Measured properties

compound & method & magnetic order \\
\hline
FeMn (two collinear sublattices) & experiment & antiferromagnetic \\
PrFeO3 (orthorhombic, canted) & experiment & antiferromagnetic \\
CeRhIn5 (incommensurate spiral order) & experiment & antiferromagnetic \\
Fe70Ni20Zr10 (amorphous) & experiment & ferromagnetic \\
Tb5Si2Ge2 (O(I)) & experiment & ferromagnetic \\
CrI3 (bulk) & experiment & ferromagnetic \\
Ba2CoWO6 & experiment & antiferromagnetic \\
HoNi2B2C (powder, zero applied field, 2 K) & experiment & antiferromagnetic \\
Bi0.5La0.5FeO3 (canted, weak ferromagnetic moment) & experiment & antiferromagnetic \\
Er (conical, net moment along c, below 19.5 K) & experiment & ferromagnetic \\
BaNi2V2O8 (R-3) & experiment & antiferromagnetic \\
Tb (basal plane ferromagnet) & experiment & ferromagnetic \\
Mn0.08Ga0.92As (F-43m, zinc blende) & experiment & ferromagnetic \\
CrSe (film, ultrathin CVD-grown flakes) & experiment & ferromagnetic \\
Ni (bulk) & experiment & ferromagnetic \\
CoCl2 (rhombohedral, ferromagnetic sheets stacked antiferromagnetically, below Néel temperature) & experiment & antiferromagnetic \\
Ni2MnGa (cubic Heusler, high-temperature cubic phase) & experiment & ferromagnetic \\
Cu3Sm(SeO3)2O2Cl (Pmmn, francisite) & experiment & antiferromagnetic \\
BiFeO3 (canted, weak ferromagnetism) & experiment & antiferromagnetic \\
FeF2 (P42/mnm, rutile) & experiment & antiferromagnetic \\
SmCo4BH & experiment & ferromagnetic \\
GdCo2B2C (I4/mmm, LuNi2B2C type) & experiment & antiferromagnetic \\
Dy (hexagonal, lowest-temperature phase) & experiment & ferromagnetic \\
CoRh2S4 (spinel) & experiment & antiferromagnetic \\